Experimental results

FeSO4(H2O)7 (monoclinic, unique axis along z) | measured | elastic constant C16 -2 GPa
CaWO4 (293 K) | measured | elastic constant C16 22 GPa
PbMoO4 (tetragonal) | measured | elastic constant C16 14 GPa